Measured properties

[experimental] CdS (300 K): electron affinity = 432 kJ/mol